In the laboratory, SiO2 (P6422, β-quartz, isotropic aggregate average from single-crystal elastic constants, 873 K) shows a Poisson's ratio of 0.205.
In the laboratory, Eu (bcc) shows a Poisson's ratio of 0.152.
According to lab measurements, Bi6Cu2Se3.4Br0.6O6 (polycrystal) has a Poisson's ratio of 0.27.
In the laboratory, Co shows a Poisson's ratio of 0.28.
According to lab measurements, Al2O3 (-S12/S11, stress along a, contraction in basal plane, along a, 298 K) has a Poisson's ratio of 0.3.
In the laboratory, Al2O3 (approximate, typical value, 298 K) shows a Poisson's ratio of 0.25.
In the laboratory, Si shows a Poisson's ratio of 0.29.
In the laboratory, SiC (α) shows a Poisson's ratio of 0.14.